| composition | refractive index, measured |
|---|---|
| LiNbO3 (at 1064.2 nm, lithium-rich, in the basal plane, 293 K) | 2.2339 |
| TiO2 (at 589 nm, rutile, along c) | 2.903 |
| V (at 9000 nm, bulk sample) | 8.1 |
| MgSiO3 (at 589 nm, clinoenstatite, synthetic, middle principal value) | 1.653 |
| Mg9(SiO4)4F2 (at 589 nm, clinohumite, least principal value) | 1.633 |
| NaCa6Al9Si13O46(H2O)20 (at 589 nm, roggianite, along c) | 1.535 |
| Ba2NaNb5O15 (at 1064 nm, principal axis z = c, least principal value) | 2.17 |
| PbCrO4 (crocoite, green light, greatest principal value) | 2.933 |
| CaLiAl2(Si2BeAl)O10(OH)2 (at 589 nm, bityite, middle principal value) | 1.658 |
| MgF2 (infrared material) | 1.38 |
| Ca3Si6O15(H2O)7 (P1, at 589 nm, nekoite, middle principal value) | 1.535 |
| Ge10As20Te70 (amorphous, infrared glass) | 3.55 |
| Zr0.88Y0.24O2.12 (at 4000 nm, 298 K) | 2.051 |
| H2O (ice, visible light) | 1.308 |
| Al (at 633 nm) | 1.51 |
| MgSeO4(H2O)6 (C2/c, at 589 nm, greatest principal value) | 1.4911 |
| Ca(UO2)2(PO4)2(H2O)10 (at 589 nm, autunite, in the basal plane) | 1.577 |
| K2Mn2(SO4)3 (P213, langbeinite type, white light) | 1.572 |
| LiAlSi4O10 (at 589 nm, petalite, natural crystal, least principal value) | 1.507 |
| SnO2 (at 589 nm, cassiterite, synthetic crystal, along c) | 2.0929 |
| Ag (film, at 700 nm, evaporated) | 0.075 |
| KAl3Si3O10(OH)2 (at 589 nm, muscovite, greatest principal value) | 1.6058 |
| Be (at 632.8 nm) | 3.46 |
| KCl (Fm-3m, at 396.8 nm, sylvite, Fraunhofer H line, 293 K) | 1.5106 |